Experimental results

Pd77.5Ni6Si16.5 (amorphous) by measurement -> shear modulus 32 GPa
AlN (isotropic average) by measurement -> shear modulus 128 GPa
W (Im-3m, bcc) by measurement -> shear modulus 153 GPa
Ni (polycrystal, wire hardened by stretching, anisotropic, torsion) by measurement -> shear modulus 74.24 GPa
Ga by measurement -> shear modulus 37.4 GPa
FeNiCo (polycrystal) by measurement -> shear modulus 60 GPa
Ag (Fm-3m, fcc) by measurement -> shear modulus 29 GPa
SiO2 (amorphous, 293 K) by measurement -> shear modulus 32 GPa
Fe (α, along [100]) by measurement -> shear modulus 115.72 GPa
La (polycrystal, 298 K) by measurement -> shear modulus 15.2 GPa
CrMnFeCoNi (fcc, 300 K) by measurement -> shear modulus 80 GPa
Ga2O3 (C2/m, β, Voigt average from measured single-crystal stiffnesses) by measurement -> shear modulus 88 GPa